Measured properties

In the laboratory, LiNbO3 ((0-110) face, long edge of indenter along [0001], along c, 298 K) shows a Knoop hardness of 7.8 GPa.